Values from experiment

| formula | density [g/cm³], measured |
|---|---|
| Mo3Si (Pm-3n, A15) | 8.9 |
| CoSeO3(H2O)2 (powder) | 3.4 |
| Be3Al2(SiO3)6 (beryl, emerald variety) | 2.7 |
| K (specific gravity 60/60 F, 289 K) | 0.86 |
| Zn | 7.1 |
| HfMoTaTiZr (bcc) | 10 |
| Mn23C6 | 7.5 |
| BaF2 | 4.9 |
| BaS4(H2O) (orthorhombic) | 3 |
| Na4P2O7 (298 K) | 2.5 |
| Be3Al2Si6O18 (beryl (aquamarine)) | 2.7 |
| Cu4Te3 (rickardite) | 7.5 |
| Mg(NO3)2 (cubic, approximate) | 2.3 |
| ZrZn2 (Fd-3m, cubic) | 7.2 |
| K3Bi (P63/mmc, hexagonal, calculated (X-ray) density) | 3 |
| UO2.37 (monoclinic, synthesised at 30-40 kbar) | 11 |
| Fe0.91Si0.09 (cubic, 298 K) | 7.6 |
| ZrSiO4 (I41/amd, zircon, natural mineral, specific gravity) | 4.7 |
| CuSe (298 K) | 6 |
| Pb (specific gravity) | 11 |
| Ta (body-centered cubic, 293 K) | 17 |
| H3Na(HCO3)(BO3)(H2O)2 (C2, qilianshanite) | 1.7 |
| TiC (given as specific gravity) | 4.9 |
| Ta2N (bulk material, 300 K) | 16 |
| Sn (average specific gravity) | 7.3 |
| Mg (initial density of shock-compression samples) | 1.7 |
| Na2HPO4(H2O)12 | 1.5 |
| CrSb (hexagonal, 298 K) | 7.1 |
| Pb2As2O7 (specific gravity 15/15 C, 288 K) | 6.8 |
| Bi2MoO6 (γ'', orthorhombic, metastable) | 7.8 |
| CaTiSiO5 (titanite, mean specific gravity of gem material) | 3.5 |
| Zn (commercial purity, typical value, 298 K) | 7.1 |